Values from experiment

Measurements on ZnBr2 yield a density of 4.2 g/cm³. By experiment, one obtains for AsS (realgar) a density of 3.5 g/cm³. By experiment, one obtains for Ti2AlC (polycrystal) a density of 4.1 g/cm³. By experiment, one obtains for Ca3Fe2(SiO4)3 (Ia-3d, andradite garnet) a density of 3.8 g/cm³. Measurements on KAuCl4 (Pc) yield a density of 3.7 g/cm³. Measurements on PbO (massicot) yield a density of 9.4 g/cm³. Measurements on CuCa(OH)(AsO4) (higginsite) yield a density of 4.3 g/cm³. By experiment, one obtains for Sr2P2O7 (Pna21, α) a density of 3.6 g/cm³. Measurements on Rb6Sn2S7 (orthorhombic, calculated from X-ray cell) yield a density of 3.2 g/cm³. Measurements on La3S4 yield a density of 5.3 g/cm³. By experiment, one obtains for UO2Cl2 a density of 5.4 g/cm³. By experiment, one obtains for Na2MgB12O20(H2O)8 (aristarainite) a density of 2 g/cm³.